Experimental results

Experiments find that PbS (cubic, longitudinal, 298 K) has an electron mass of 0.105 m_e. Experiment gives BaTiO3 (smallest effective mass, slightly oxygen-deficient) an electron mass of 10 m_e. Experiment gives GaAs (4.3e+16 carriers per cm³, n-type, liquid-nitrogen temperature, 77 K) an electron mass of 0.071 m_e. Experiments find that GaN (P63mc, wurtzite, density-of-states, 77 K) has an electron mass of 0.19 m_e. Experiment gives GaSb (cubic) an electron mass of 0.041 m_e. Experiment gives InAs (F-43m, zincblende) an electron mass of 0.025 m_e. Experiment gives Ge (average mass, 298 K) an electron mass of 0.12 m_e. Experiment gives GaP (F-43m, zincblende, X minimum) an electron mass of 0.35 m_e. Experiments find that Cd3As2 (8.3e+18 carriers per cm³, transverse cyclotron mass at Fermi level, nonparabolic band, 4.2 to 40 K) has an electron mass of 0.065 m_e. Experiments find that InSb (1.4 K) has an electron mass of 0.0136 m_e. Experiments find that CdSe (polaron mass, B parallel to c, in the basal plane) has an electron mass of 0.13 m_e. Experiments find that GaP (F-43m, zincblende, 300 K) has an electron mass of 0.5 m_e.